Experimental results

According to lab measurements, Y4Cu(CO3)4Cl(OH)5(H2O)2 (at 589 nm, decrespignyite-(Y), natural mineral, part of Y replaced by heavy rare earths, greatest principal value) has a refractive index of 1.638.

In the laboratory, SnO2 (at 589 nm, tetragonal, along c) shows a refractive index of 2.093.

In the laboratory, K4Ce(SO4)4(H2O)2 (at 589 nm, least principal value) shows a refractive index of 1.549.

In the laboratory, Cu (at 580 nm) shows a refractive index of 0.2805.